Laboratory data

- La0.6Ca0.4MnO3: Curie temperature (lab-measured) 269 K
- Fe0.5Ni0.5: Curie temperature (lab-measured) 790 K
- Tb (P63/mmc, hcp, ferromagnetic to helimagnetic): Curie temperature (lab-measured) 215 K
- CePd0.4Rh0.6 (Cmcm, CrB type): Curie temperature (lab-measured) 2.7 K
- EuFe4P12 (Im-3, filled skutterudite, approximate): Curie temperature (lab-measured) 100 K
- Ho2Fe14BH3.1: Curie temperature (lab-measured) 670 K
- HoMn2Ge2 (low-temperature ferromagnetic phase; antiferromagnetic above this): Curie temperature (lab-measured) 37 K
- La0.7Nd0.05Ba0.25MnO3: Curie temperature (lab-measured) 293 K
- LiFeTiO4 (spinel, quenched from 1000 °C): Curie temperature (lab-measured) 380 K
- GdAg0.8In0.2: Curie temperature (lab-measured) 40 K
- Fe3O4 (magnetite, inverse spinel): Curie temperature (lab-measured) 858 K
- GdFe10.5Mo1.5 (I4/mmm, ThMn12 type): Curie temperature (lab-measured) 520 K